## Al (fcc)
Measured results
heat of fusion: 10.7 kJ/mol

## Ca (bcc)
Measured results
heat of fusion: 8.79 kJ/mol

## Pu
Measured results
heat of fusion: 2.834 kJ/mol

## Sb (R-3m, A7)
Measured results
heat of fusion: 19.7 kJ/mol